Reported measurements

formula, source, magnetic order
"MnPd2 (Pnma, powder, orthorhombic, sample with 32 at% Mn)", experimental, antiferromagnetic
TbOs2Si2, experimental, antiferromagnetic
"FeH3(PO4)2(H2O)2.5 (powder, canted spins in both sublattices, 4.2 K)", experimental, ferrimagnetic
"Fe2O3 (R-3c, hematite (α, corundum structure), below Morin transition; canted weak ferromagnet above it)", experimental, antiferromagnetic
Cr2O3 (corundum structure), experimental, antiferromagnetic
"Dy (below about 87 K, moments near basal plane; helical antiferromagnet above)", experimental, ferromagnetic
Fe0.5Ni0.5 (fcc), experimental, ferromagnetic
ZnCr2O4 (cubic spinel), experimental, antiferromagnetic
Nd5DyFe87NbB6, experimental, ferromagnetic
"Sr2MnGaO5 (brownmillerite, G-type)", experimental, antiferromagnetic
VF4, experimental, antiferromagnetic
FeNi3 (Cu3Au type), experimental, ferromagnetic